Some typical values of the gap are 1.46 eV for ZrSSe and 0 eV for zirconium monosilicide.